Experimental results

Al2O3 (ceramic, commercial F99 alumina) by measurement -> Young's modulus 400 GPa
SiC (dense) by measurement -> Young's modulus 465 GPa
V (773 K) by measurement -> Young's modulus 112.78 GPa
Nd (P63/mmc, α-La type (dhcp)) by measurement -> Young's modulus 37.9 GPa
SiC (CVD, at 273 or 293 K) by measurement -> Young's modulus 460 GPa
W2B5 (Mo2B5 type, hexagonal D8h, nominal formula, boron-deficient W2B5-x) by measurement -> Young's modulus 755 GPa
BN (ceramic, α, hot-pressed, along perpendicular to hot-pressing direction, 973 K) by measurement -> Young's modulus 3.53 GPa
SiO2 (quartz) by measurement -> Young's modulus 124 GPa
TiC by measurement -> Young's modulus 420 GPa
Al2O3 (ceramic, 1773 K) by measurement -> Young's modulus 177 GPa
Ca5(PO4)3Cl (chlorapatite, synthetic) by measurement -> Young's modulus 94.3 GPa
Pt0.546Ni0.454 (Pt-20 wt% Ni) by measurement -> Young's modulus 206 GPa
PbZr0.52Ti0.48O3 (film, mixed (001) and (110) texture, about 700 nm film on Pt/Ti/SiO2/Si) by measurement -> Young's modulus 153.9 GPa
Cu by measurement -> Young's modulus 125 GPa
SiC (α, whisker, along whisker axis) by measurement -> Young's modulus 482.3 GPa
Zn (polycrystal) by measurement -> Young's modulus 98.067 GPa
SiC (ceramic, typical average value) by measurement -> Young's modulus 440 GPa
MoSi2 (ceramic, 0 to 5% porosity, 294 K) by measurement -> Young's modulus 345 GPa
Ti (P63/mmc, α (hcp), 293 K) by measurement -> Young's modulus 120.2 GPa
SiC (whisker) by measurement -> Young's modulus 450 GPa
ZnSe (CVD material) by measurement -> Young's modulus 70 GPa
Fe83B17 (amorphous) by measurement -> Young's modulus 206 GPa
B4C (fiber) by measurement -> Young's modulus 483 GPa
Rh by measurement -> Young's modulus 344.8 GPa